Fe2TiO4 (spinel, centre shift vs Fe, Fe2+, sites not distinguished, for Fe, 298 K) | measured | isomer shift 0.83 mm/s
KOsO3N (189Os 69.6 keV transition, relative to 189Ir metal source, for Os) | measured | isomer shift -0.15 mm/s
SnI2 (relative to SnO2, for Sn) | measured | isomer shift 4 mm/s
Ba0.15La0.85CoO3 (relative to Fe; low-spin Fe(III) line, 57Co-doped sample as source, for Fe, 300 K) | measured | isomer shift 0.31 mm/s
GdCo1.4Fe2.6B (2c site, relative to alpha-Fe, for Fe, 298 K) | measured | isomer shift 0.04 mm/s
I2 (129I, relative to ZnTe source, for I, 80 K) | measured | isomer shift 0.83 mm/s
Y1.5Gd1.5Al0.4Cr0.4Fe4.2O12 (Ia-3d, powder, garnet, against α-Fe at room temperature; tetrahedral (d) site, for Fe, 298 K) | measured | isomer shift 0.15 mm/s
DyCo2.5Fe1.5B (2c site, relative to alpha-Fe, for Fe, 85 K) | measured | isomer shift -0.021 mm/s